Values from experiment

When AlCl3 (CrCl3 type, above the normal sublimation point) is measured, the melting point is 465.6 K.

When Eu (bcc) is measured, the melting point is 1090 K.